As measured, Ta (polycrystal, 1473.2 K) is found to have a resistivity of 61.5 μΩ cm. Pt0.747Ir0.253 was studied experimentally, and its resistivity equals 33 μΩ cm. Mg (along c, 300 K) was studied experimentally, and its resistivity equals 3.94 μΩ cm. As measured, LaGe (298 K) is found to have a resistivity of 67 μΩ cm. Au (conductivity, approximate, 293 K) was studied experimentally, and its resistivity equals 2.22 μΩ cm. As measured, LaS (cubic) is found to have a resistivity of 25 μΩ cm. Sb (at normal temperature, along a) was studied experimentally, and its resistivity equals 42.6 μΩ cm. As measured, Cu (film, sputtered and electroplated conductor) is found to have a resistivity of 1.7 μΩ cm. As measured, Fe0.512Ni0.488 (nominal 50 wt% Ni, annealed) is found to have a resistivity of 48 μΩ cm. Pt0.8Ir0.2 (293 K) was studied experimentally, and its resistivity equals 32 μΩ cm. As measured, MnBi (P63/mmc, low-temperature phase, NiAs type, 298 K) is found to have a resistivity of 55 μΩ cm. Zr (polycrystal, hexagonal, 273 K) was studied experimentally, and its resistivity equals 41 μΩ cm.